Laboratory data

- NaI (Fm-3m, rocksalt, 293 K): bulk modulus (experimental) 15.1 GPa
- FeF2: bulk modulus (experimental) 100 GPa
- Zn (polycrystal, 293 K): bulk modulus (experimental) 70 GPa
- Kr (solid, temperature above 0 K): bulk modulus (experimental) 3.5 GPa
- RbI (isothermal, 298 K): bulk modulus (experimental) 10.49 GPa
- MgO (0 K): bulk modulus (experimental) 165 GPa
- PbTiO3 (tetragonal perovskite, Birch-Murnaghan fit, K0' assumed 4.0): bulk modulus (experimental) 82.4 GPa
- Cu0.9583Si0.0417: bulk modulus (experimental) 138.7 GPa
- Sb2Te3: bulk modulus (experimental) 44.8 GPa
- ZnS (F-43m, zincblende): bulk modulus (experimental) 77 GPa
- Cu (typical textbook value): bulk modulus (experimental) 133 GPa
- Al2O3 (ruby, doped (ruby)): bulk modulus (experimental) 254 GPa
- NiFe2O4: bulk modulus (experimental) 198.2 GPa
- HNO3 (solid): bulk modulus (experimental) 7.1 GPa
- NaCl (approximate, 298 K): bulk modulus (experimental) 25 GPa
- BeO (P63mc, wurtzite, isothermal, Hill average from single-crystal constants, 298 K): bulk modulus (experimental) 222.83 GPa
- La0.8Rh4P12 (Im-3, filled skutterudite, Murnaghan-Birch fit): bulk modulus (experimental) 125.97 GPa
- Fe2SiO4 (fayalite): bulk modulus (experimental) 137.9 GPa
- NH4Br (solid, from single-crystal elastic constants, cubic, 280 K): bulk modulus (experimental) 16.7 GPa
- Pr (hexagonal): bulk modulus (experimental) 30.57 GPa
- Al (adiabatic, 83 K): bulk modulus (experimental) 79.713 GPa
- NaCl (from single-crystal elastic constants, 480 K): bulk modulus (experimental) 23.5 GPa
- BaSnO3 (Pm-3m, ceramic, cubic perovskite): bulk modulus (experimental) 146 GPa
- SrTiO3: bulk modulus (experimental) 179 GPa